In the laboratory, Pd(CN)2 (298 K) shows a formation enthalpy of 49.1 kcal/mol. In the laboratory, Mo2C (298 K) shows a formation enthalpy of -11 kcal/mol. According to lab measurements, Ce2O3 (P-3m1, La2O3 type, 298 K) has a formation enthalpy of -435 kcal/mol. According to lab measurements, W5Si3 (298 K) has a formation enthalpy of -32.3 kcal/mol. In the laboratory, Gd2O3 (Sc2O3 type, 298 K) shows a formation enthalpy of -434 kcal/mol. In the laboratory, CdI2(NH3)2 (298 K) shows a formation enthalpy of -104 kcal/mol. According to lab measurements, NiS (precipitated, 298 K) has a formation enthalpy of -18.5 kcal/mol. According to lab measurements, AgNO3 (298 K) has a formation enthalpy of -29.7 kcal/mol. According to lab measurements, LiCl has a formation enthalpy of -93.81 kcal/mol. In the laboratory, H2TeO3 shows a formation enthalpy of -146.5 kcal/mol. In the laboratory, KSH shows a formation enthalpy of -64.5 kcal/mol. According to lab measurements, Zr(OH)4 (298 K) has a formation enthalpy of -411.2 kcal/mol. According to lab measurements, CaSiO3 (wollastonite, 298 K) has a formation enthalpy of -383.2 kcal/mol. In the laboratory, Mg(NO3)2 (298 K) shows a formation enthalpy of -188.72 kcal/mol. In the laboratory, NaSH shows a formation enthalpy of -56.3 kcal/mol. According to lab measurements, CrF3 (298.15 K) has a formation enthalpy of -265 kcal/mol. In the laboratory, MgS2O3(H2O)3 shows a formation enthalpy of -454.2 kcal/mol. In the laboratory, PbF2 shows a formation enthalpy of -160 kcal/mol. In the laboratory, SbF3 (298 K) shows a formation enthalpy of -216.6 kcal/mol. According to lab measurements, NOClO4 (solid, 298 K) has a formation enthalpy of -36.9 kcal/mol. According to lab measurements, Rb2O2 has a formation enthalpy of -107.05 kcal/mol. According to lab measurements, Sn3Na4 (298 K) has a formation enthalpy of -56 kcal/mol. In the laboratory, Mn3O4 shows a formation enthalpy of -345 kcal/mol. In the laboratory, HgO shows a formation enthalpy of -21.5 kcal/mol.